Measured properties

compound	Curie temperature (experimental) [K]
Ni48.2Mn30.8Ga21	367
(Bi0.92Mn0.08)2Se3 (film, bulk, out-of-plane field)	5.5
MnCr2O4 (spinel)	52
MoMn2B4	590
Fe53Pd27Si12B8 (amorphous)	658
Ni0.35Zn0.65Fe2O4 (spinel, approximate value)	435
BiMnO3 (perovskite)	100
CoCr0.325Ga0.675 (quenched)	374
La0.9Ba0.1Mn0.9Ti0.1O3 (practically independent of composition)	140
MnCr2O4 (Fd-3m, spinel, collinear ferrimagnetic ordering; spiral below 20 K)	50
LaFe11.7Si1.3N1.3	230
NiCo2O4	500